Experiments find that NiO (fcc magnetic ion lattice) has a Néel temperature of 525 K. Experiment gives Ba2Ni3N2 (orthorhombic, approximate, with symmetry-retaining structural distortion) a Néel temperature of 90 K.